{"formula": "LaNbO4 (powder, monoclinic)", "source": "experimental", "unit cell": "a = 5.57 Å, b = 11.52 Å, c = 5.2 Å"}
{"formula": "TiS1.8Te0.2 (P-3m1, CdI2 type)", "source": "experimental", "unit cell": "a = 3.44 Å, c = 5.81 Å"}
{"formula": "Na0.6TaSe2 (Na content approximate)", "source": "experimental", "unit cell": "a = 3.46 Å"}
{"formula": "ZrRu2 (P63/mmc, C14)", "source": "experimental", "unit cell": "a = 5.13 Å, c = 8.49 Å"}
{"formula": "AlN (film, epitaxial on Si, before heating)", "source": "experimental", "unit cell": "a = 3.12 Å, c = 4.97 Å"}
{"formula": "H2 (Fm-3m, fcc, solidified gas)", "source": "experimental", "unit cell": "a = 5.34 Å"}
{"formula": "MgO (cubic)", "source": "experimental", "unit cell": "a = 4.21 Å"}
{"formula": "Fe6(PO4)4(OH)5(H2O)4 (beraunite)", "source": "experimental", "unit cell": "a = 20.95 Å, b = 5.17 Å, c = 19.27 Å"}
{"formula": "NbO2 (rutile)", "source": "experimental", "unit cell": "a = 4.84 Å"}
{"formula": "Dy (orthorhombic, low-temperature form, below 86 K)", "source": "experimental", "unit cell": "a = 3.6 Å, b = 6.18 Å, c = 5.68 Å"}
{"formula": "Ca3Al2(SiO4)3 (Ia-3d, garnet)", "source": "experimental", "unit cell": "a = 11.84 Å"}
{"formula": "UIr2 (Fd-3m, MgCu2 type)", "source": "experimental", "unit cell": "a = 7.5 Å"}